Reported measurements

According to lab measurements, CrPO4(H2O)6 (at 589 nm, least principal value) has a refractive index of 1.6.

According to lab measurements, Y3Al5O12 (at 435.8 nm, garnet, 298 K) has a refractive index of 1.9.

In the laboratory, C (Fd-3m, at 396 nm, diamond, 289 K) shows a refractive index of 2.5.

In the laboratory, LiAlSi2O6 (at 589 nm, spodumene (hiddenite), least principal value) shows a refractive index of 1.7.